K3Ta2AsS11 possesses a band gap of 2.21 eV.

The valence and conduction bands of GaAs0.25Sb0.75 are separated by approximately 0.68 eV.